Values from experiment

According to lab measurements, Ti (solid solution, for C, 1373 to 1873 K) has an activation energy of diffusion of 0.87 eV.

According to lab measurements, Ni (fcc, for H) has an activation energy of diffusion of 0.41 eV.

In the laboratory, Ni (for Cu) shows an activation energy of diffusion of 2.7 eV.

In the laboratory, Zn (for Zn, along c) shows an activation energy of diffusion of 0.89 eV.

According to lab measurements, SiO2 (amorphous, silica glass, for Ar, 923 to 1173 K) has an activation energy of diffusion of 1.2 eV.

In the laboratory, GaAs (for Mn, 700 to 1250 K) shows an activation energy of diffusion of 1.7 eV.

In the laboratory, Cu2S (interdiffusion, about 5 mol% concentration difference, for Ag, 586 to 1192 K) shows an activation energy of diffusion of 0.2 eV.

In the laboratory, Fe (γ, for Fe) shows an activation energy of diffusion of 2.8 eV.